Measured properties

When NiS2 (298 K) is measured, the optical gap is 0.3 eV.